## SrCO3 (SOL-A, 298 K)
Measured results
standard entropy: 23.2 cal/(mol K)

## Be3N2 (298.15 K)
Measured results
standard entropy: 8.157 cal/(mol K)

## FeS (298 K)
Measured results
standard entropy: 14.41 cal/(mol K)

## CoS0.89 (298 K)
Measured results
standard entropy: 12.5 cal/(mol K)

## Ho2O3 (includes estimated entropy below lowest measured temperature, 298.15 K)
Measured results
standard entropy: 37.8 cal/(mol K)

## CaSiO3 (β (wollastonite), 298 K)
Measured results
standard entropy: 19.6 cal/(mol K)

## Pr (α, 298 K)
Measured results
standard entropy: 17.67 cal/(mol K)

## CaHAsO4(H2O) (298 K)
Measured results
standard entropy: 35 cal/(mol K)

## SnO (298 K)
Measured results
standard entropy: 13.5 cal/(mol K)

## AgCl (298 K)
Measured results
standard entropy: 23.5 cal/(mol K)

## PbSeO4 (298 K)
Measured results
standard entropy: 37 cal/(mol K)

## Ca2Si3O8(H2O)2.5 (298 K)
Measured results
standard entropy: 64 cal/(mol K)

## BN (298 K)
Measured results
standard entropy: 3.54 cal/(mol K)

## RbClO4 (298 K)
Measured results
standard entropy: 38.4 cal/(mol K)

## PtF6 (cubic, 298 K)
Measured results
standard entropy: 56.3 cal/(mol K)

## Al2SiO5 (disthene (kyanite), 298 K)
Measured results
standard entropy: 20.7 cal/(mol K)

## Cu (298 K)
Measured results
standard entropy: 7.8 cal/(mol K)

## Nd2(SO4)3(H2O)8 (298 K)
Measured results
standard entropy: 160.9 cal/(mol K)

## Nd2S3 (298 K)
Measured results
standard entropy: 44.9 cal/(mol K)

## CaI2 (298 K)
Measured results
standard entropy: 34 cal/(mol K)

## Nd (α, 298 K)
Measured results
standard entropy: 16.99 cal/(mol K)

## W (298 K)
Measured results
standard entropy: 8 cal/(mol K)

## Co (β, fcc, 298 K)
Measured results
standard entropy: 7.34 cal/(mol K)

## Sb2O3 (298 K)
Measured results
standard entropy: 33.7 cal/(mol K)